Experimental results

CeO2 (Fm-3m, fluorite type) | experimental | unit cell a = 5.409 Å
PtPb (P63/mmc, NiAs type (B8)) | experimental | unit cell a = 4.25 Å, c = 5.46 Å
MnBe2 (hexagonal) | experimental | unit cell a = 4.24 Å, c = 6.924 Å
K3BAs2 (monoclinic) | experimental | unit cell c = 9.194 Å
Fe2O3 (γ, tetragonal) | experimental | unit cell a = 8.34 Å, c = 25.02 Å
CrOCl (bulk) | experimental | unit cell a = 3.863 Å, b = 3.182 Å, c = 7.694 Å
Ba2YBiO6 (cubic ordered perovskite) | experimental | unit cell a = 8.568 Å
LaAlO3 (trigonal perovskite, hexagonal axes) | experimental | unit cell a = 5.364 Å, c = 13.12 Å
Sn24P19.3I8 (Pm-3n, type I clathrate) | experimental | unit cell a = 10.954 Å
NiTe2 (P-3m1, powder, CdI2 type, second preparation) | experimental | unit cell a = 3.89 Å, c = 5.286 Å
LaPt4Ge12 (Im-3, filled skutterudite) | experimental | unit cell a = 8.623 Å
TbOF (R-3m, rhombohedral) | experimental | unit cell a = 3.841 Å, c = 19.15 Å
Pb9Sb8S21 (semseyite) | experimental | unit cell c = 24.435 Å
LiI (rock salt) | experimental | unit cell a = 6.012 Å
InPO4 (β-CrPO4 type) | experimental | unit cell a = 5.32 Å, c = 6.785 Å
Ca2MnO3.90F0.10 (I4/mmm, K2NiF4 type) | experimental | unit cell a = 3.688 Å, c = 12.04 Å